Q: What thermal conductivity has been measured for Ag0.943Au0.057 (300 K)?
A: 200 W/(m K).